Values from experiment

compound	thermal conductivity (lab-measured) [W/(cm K)]
Pt (70 K)	0.9
AlSb (F-43m, polycrystal, zincblende, 800 K)	0.17
Be3Al2Si6O18 (P6/mcc, beryl, green natural crystal, along c, 754.2 K)	0.0552
Al2O3 (ceramic, sintered)	0.29
Al6Si2O13 (mullite, specimen details and porosity not reported, 326.6 K)	0.0323
Co (573 K)	0.75
TiO2 (P42/mnm, rutile, along c, 98 K)	0.205
Y3Al5O12 (Nd-doped, 4.2e19 cm-3, 133 K)	0.319
Nb (900 K)	0.629
Al6Si2O13 (mullite, 315.2 K)	0.0349
SiC (6H)	3.5
Mg2Si (polycrystal, 86 nm grain size, 303 K)	0.039
AlSb (298 K)	0.59
AlN (purest crystals, 298 K)	3.2
Ce (20 K)	0.0189
LaS (Fm-3m, ceramic, NaCl type, pressed and sintered, 84 K)	0.205
Zr	0.225
Al2O3 (ceramic, 99% pure, 673 K)	0.11
B (polycrystal, β-rhombohedral, recommended value, high purity, 600 K)	0.113
GaAs (n-type, lightly doped)	0.5
Mg (273 K)	1.5
Cr (purity at least 99.9%, 80 K)	1.82
Au (at least 99.9% pure, 14 K)	24.1
SiO2 (amorphous, bulk, 453 K)	0.016